{"formula": "Ba5Zn2Ti3Fe12O31 (18H)", "source": "lab-measured", "Curie temperature [K]": 310}
{"formula": "Pr0.5Sr0.5Mn0.75Fe0.25O3 (Imma, polycrystal, orthorhombic perovskite, in 500 Oe field)", "source": "lab-measured", "Curie temperature [K]": 209}
{"formula": "Ni2MnSb (L21)", "source": "lab-measured", "Curie temperature [K]": 365}
{"formula": "Cu0.8Mn0.2Fe2O4", "source": "lab-measured", "Curie temperature [K]": 635}
{"formula": "Dy0.4Er0.6Al2 (in 19 kOe field)", "source": "lab-measured", "Curie temperature [K]": 39}
{"formula": "Cu2Cr2Te4 (approximate)", "source": "lab-measured", "Curie temperature [K]": 160}
{"formula": "Fe65(Pt0.8Ir0.2)35", "source": "lab-measured", "Curie temperature [K]": 295}
{"formula": "MnSi (cubic, helical ground state)", "source": "lab-measured", "Curie temperature [K]": 29}
{"formula": "LaMnO3 (nonstoichiometric, 20% Mn4+)", "source": "lab-measured", "Curie temperature [K]": 170}
{"formula": "Ni3B7O13I (boracite, approximate, coupled ferroelectric-ferromagnetic-ferroelastic transition)", "source": "lab-measured", "Curie temperature [K]": 62}
{"formula": "Fe3Se4", "source": "lab-measured", "Curie temperature [K]": 318}
{"formula": "Mn3O4", "source": "lab-measured", "Curie temperature [K]": 43}
{"formula": "La0.9Ca0.1MnO3 (approximate)", "source": "lab-measured", "Curie temperature [K]": 160}
{"formula": "K0.05MoO2 (P21/c, monoclinic MoO2 type, oxygen-deficient, nominal K content, weak ferromagnetism)", "source": "lab-measured", "Curie temperature [K]": 70}
{"formula": "La0.67Ba0.33MnO3", "source": "lab-measured", "Curie temperature [K]": 337}
{"formula": "Mn3O4 (body-centred tetragonal)", "source": "lab-measured", "Curie temperature [K]": 42}
{"formula": "Gd", "source": "lab-measured", "Curie temperature [K]": 284}
{"formula": "La0.825Sr0.175MnO3", "source": "lab-measured", "Curie temperature [K]": 283}
{"formula": "La2NiMnO6 (ceramic, double perovskite)", "source": "lab-measured", "Curie temperature [K]": 280}
{"formula": "Nd3Co12NiB2", "source": "lab-measured", "Curie temperature [K]": 660}
{"formula": "Na5Fe3F14 (α)", "source": "lab-measured", "Curie temperature [K]": 76}
{"formula": "BaIrO3 (C2/m, polycrystal, monoclinic, onset, in 5 kOe field)", "source": "lab-measured", "Curie temperature [K]": 183}
{"formula": "Co1.6Mn0.4P (approximate)", "source": "lab-measured", "Curie temperature [K]": 218}
{"formula": "Li1.2Fe0.4Ti1.4O4 (spinel, annealed, approximate)", "source": "lab-measured", "Curie temperature [K]": 125}